Values from experiment

composition	melting point (experimental) [°C]
NaAg(CN)2	471